Experiment gives (NH4)5(NO3)3(SO4) (at 589 nm, greatest principal value) a refractive index of 1.552.

Experiment gives Ge (at 12000 nm) a refractive index of 4.0028.

Experiments find that SiO2 (at 589 nm, quartz, single value for birefringent crystal) has a refractive index of 1.54.

Experiments find that Ag3AsS3 (at 670.8 nm, proustite, along c, 298 K) has a refractive index of 2.711.

Experiment gives SiO2 (amorphous, at 2060 nm) a refractive index of 1.437.

Experiment gives Na3AlF6 (film, cryolite, average over 0.2-10 um) a refractive index of 1.34.

Experiments find that Ca(UO2)2(PO4)2(H2O)8 (at 589 nm, autunite, natural mineral, water content may vary, middle principal value) has a refractive index of 1.572.

Experiment gives Al2SiO4F2 (Pnma, at 589 nm, topaz, least principal value) a refractive index of 1.607.

Experiments find that K2Li2Fe(CN)6(H2O)3 (at 535 nm, middle principal value) has a refractive index of 1.6066.

Experiments find that BaTiO3 (at 589 nm, 393 K) has a refractive index of 2.46.

Experiments find that Na2SO4 (Fddd, at 589 nm, thenardite, least principal value, 298 K) has a refractive index of 1.471.

Experiments find that LiNbO3 (R3c, at 420 nm, congruent composition, along c) has a refractive index of 2.3038.